Values from experiment

Experiments find that GaAs0.6P0.4 (direct, approximate value) has a band gap of 1.9 eV.

Experiments find that AlAs (F-43m, zincblende, indirect, 0 K) has a band gap of 2.2 eV.

Experiments find that Sn (α, direct, 300 K) has a band gap of 0.0 eV.

Experiments find that SiO2 (amorphous, film, approximate value, thermally grown oxide) has a band gap of 9.0 eV.

Experiment gives AlSb (298 K) a band gap of 1.6 eV.

Experiments find that B has a band gap of 1.3 eV.

Experiment gives B (α (rhombohedral)) a band gap of 2.0 eV.

Experiments find that ZnFe2O4 (approximate value) has a band gap of 1.9 eV.

Experiment gives CdSiAs2 (direct, 298 K) a band gap of 1.6 eV.

Experiments find that GaAs has a band gap of 1.5 eV.

Experiments find that Si (indirect, approximate) has a band gap of 1.2 eV.

Experiment gives Li4MgGe2S7 (monoclinic) a band gap of 4.1 eV.

Experiments find that Os2Si3 (Pbcn, orthorhombic Ru2Si3 type, direct, 300 K) has a band gap of 2.3 eV.

Experiments find that SiC (optical absorption, 300 K) has a band gap of 2.9 eV.

Experiment gives ZnIn2Se4 (one of three discrepant reported values) a band gap of 1.8 eV.

Experiments find that Sb2S3 (film, 1e+20 carriers per cm³, indirect, anodic film, n-type) has a band gap of 1.8 eV.

Experiment gives CdTe (F-43m, zincblende, direct, approximate) a band gap of 1.4 eV.

Experiments find that SiC (4H) has a band gap of 3.3 eV.

Experiment gives CuAl0.8Ga0.2Se2 (from A exciton series, wavelength-modulated reflectivity, 10 K) a band gap of 2.5 eV.

Experiment gives ZnS (hexagonal) a band gap of 3.8 eV.

Experiments find that ZnSe (direct) has a band gap of 2.8 eV.

Experiments find that AlP (F-43m, zincblende, conduction band minimum at X, 300 K) has a band gap of 2.4 eV.

Experiment gives BeO a band gap of 10.5 eV.

Experiments find that C (diamond, 0 K) has a band gap of 5.5 eV.